When Hg (R-3m, α-Hg, 83 K) is measured, the elastic constant C44 is 12.9 GPa.
When Cu3Au (adiabatic, 298 K) is measured, the elastic constant C44 is 66.3 GPa.
When NaCl (298 K) is measured, the elastic constant C44 is 12.87 GPa.
When W (cubic, 293 K) is measured, the elastic constant C44 is 151.4 GPa.
Researchers measured La (Fm-3m, fcc) and found that its elastic constant C44 is 18 GPa.
When AgBr (Fm-3m, rock-salt, 300 K) is measured, the elastic constant C44 is 7.2 GPa.
Researchers measured K2SO4 (orthorhombic, 293 K) and found that its elastic constant C44 is 19.5 GPa.
When TlBr (Pm-3m, CsCl type) is measured, the elastic constant C44 is 7.5 GPa.
When CsBr (Pm-3m, CsCl structure, adiabatic, 298 K) is measured, the elastic constant C44 is 7.5 GPa.
When NaCl (cubic, 298 K) is measured, the elastic constant C44 is 13 GPa.
Researchers measured Cs (Im-3m, bcc, 280 K) and found that its elastic constant C44 is 1.44 GPa.
When ZnS (cubic (c-ZnS)) is measured, the elastic constant C44 is 44.6 GPa.